Co0.599Ni0.401 (polycrystal) by measurement -> saturation magnetostriction 31 10⁻⁶
Ni0.77Fe0.23 (78% Ni, taken as weight percent, quenched, along [100], 298 K) by measurement -> saturation magnetostriction 9.9 10⁻⁶
Fe81Ga19 (maximum saturation strain (approaches 3/2 lambda100), under 52 MPa compressive prestress, along [100]) by measurement -> saturation magnetostriction 320 10⁻⁶
Fe (approximate, rounded value, along [100]) by measurement -> saturation magnetostriction 20 10⁻⁶